Values from experiment

## (Mn0.85Cr0.15)4Si7 (P-4c2, 298 K)
Experimental results
unit cell: a = 5.537 Å, c = 17.532 Å

## Ti0.7V0.3C0.5 (fcc)
Experimental results
unit cell: a = 4.281 Å

## PtTe2 (P-3m1, CdI2 type)
Experimental results
unit cell: a = 4.018 Å, c = 5.212 Å

## Gd4I5C
Experimental results
unit cell: a = 18.587 Å, b = 3.978 Å, c = 8.561 Å

## Cr11Ge8 (orthorhombic Cr11Ge8 type, Pnam setting)
Experimental results
unit cell: a = 13.171 Å, b = 15.775 Å, c = 4.939 Å

## Rb2Ta(O2)Cl5 (Fm-3m, K2PtCl6 type)
Experimental results
unit cell: a = 9.98 Å

## CeZn11 (I41/amd, powder, BaCd11 type)
Experimental results
unit cell: a = 10.66 Å, c = 6.86 Å

## Na4P4O12(H2O)4 (monoclinic)
Experimental results
unit cell: a = 9.667 Å, b = 12.358 Å, c = 6.17 Å

## Ca2Al2O5 (brownmillerite)
Experimental results
unit cell: a = 5.228 Å, b = 14.469 Å, c = 5.4 Å

## K2S(SO3)2
Experimental results
unit cell: a = 9.77 Å, b = 13.63 Å, c = 5.76 Å

## WV2O6 (P42/mnm, trirutile)
Experimental results
unit cell: a = 4.621 Å, c = 8.886 Å

## Rh7B3 (hexagonal)
Experimental results
unit cell: a = 7.471 Å, c = 4.777 Å

## AgPbBiSe3 (cubic)
Experimental results
unit cell: a = 5.954 Å

## AgFe2S3 (argentopyrite, 298 K)
Experimental results
unit cell: a = 6.64 Å, b = 11.47 Å, c = 6.45 Å

## YBa2Cu3O7 (orthorhombic, Ortho I)
Experimental results
unit cell: a = 3.82 Å, b = 3.88 Å, c = 11.68 Å

## Al3Hf (I4/mmm, D022)
Experimental results
unit cell: a = 3.893 Å, c = 8.925 Å

## SiO2 (P41212, cristobalite (tetragonal))
Experimental results
unit cell: a = 4.979 Å

## UBe12.99Al0.01
Experimental results
unit cell: a = 10.256 Å

## CdS (P63mc, wurtzite)
Experimental results
unit cell: a = 4.136 Å, c = 6.713 Å

## Cs6P6O18(H2O)6
Experimental results
unit cell: a = 9.904 Å, b = 9.898 Å, c = 9.013 Å

## Nd4Ga2O9 (monoclinic)
Experimental results
unit cell: a = 7.733 Å, b = 11.032 Å, c = 11.456 Å

## TbCo2B2 (I4/mmm, 298 K)
Experimental results
unit cell: c = 9.419 Å

## Er2Si2O7 (powder, type B (triclinic))
Experimental results
unit cell: a = 6.583 Å, b = 6.609 Å, c = 12 Å

## Tl2Ba2CaCu2O8 (I4/mmm, 2212, refined with Cu on Tl site and about 12% Tl on Ca site, 296 K)
Experimental results
unit cell: a = 3.854 Å, c = 29.317 Å